| formula | reflectance [%], experimental |
|---|---|
| Rh (at 1600 nm, 15° incidence, silvered mirror reference, 298 K) | 90 |
| Rh (at 500 nm, polished, near-normal incidence) | 76 |
| FeS2 (Pa-3, at 496 nm, pyrite type) | 52 |
| PbSO4 (at 22000 nm, anglesite, along b) | 9.5 |
| Hf (at 413 nm) | 55 |
| Al2O3 (visible light) | 7.6 |
| Ni (at 450 nm) | 62 |
| Pt (at 589 nm, largest of several measurements, 300 K) | 67 |
| Cu (at 546 nm, polished section of native copper, in air) | 61 |
| FeIn2S4 (indite, in air, visible light, rounded) | 29 |
| Ag (at 420 nm, native silver) | 80 |
| Al (film, at 400 nm) | 92 |